In the laboratory, TiCl4 shows a melting point of -24 °C.

In the laboratory, Ga2I4 shows a melting point of 211 °C.

According to lab measurements, BaI2(H2O)6 (incongruent, melts in own crystal water) has a melting point of 26 °C.

According to lab measurements, Mg4Al3 has a melting point of 463 °C.

In the laboratory, CaF2 shows a melting point of 1420 °C.

In the laboratory, InBr3 shows a melting point of 437 °C.

In the laboratory, TlNbCl6 shows a melting point of 366 °C.

According to lab measurements, B10H14 (orthorhombic) has a melting point of 100 °C.

In the laboratory, Zr5Si3 shows a melting point of 2150 °C.

According to lab measurements, S (α) has a melting point of 112 °C.

In the laboratory, KCo2F5 shows a melting point of 1040 °C.

According to lab measurements, HfC (cubic) has a melting point of 3900 °C.